Values from experiment

Experiment gives Ni56.6Al43.4 (Pm-3m, B2, for Ni, 1050 to 1500 K) a diffusion prefactor D0 of 0.01 cm²/s.
Experiment gives GaAs (out-diffusion from Cr-doped semi-insulating substrate, capless anneal, for Cr) a diffusion prefactor D0 of 630000 cm²/s.
Experiments find that Be (hcp, for Be, along c, 841 to 1321 K) has a diffusion prefactor D0 of 0.62 cm²/s.
Experiment gives PbCl2 (for Pb, 453 to 543 K) a diffusion prefactor D0 of 123 cm²/s.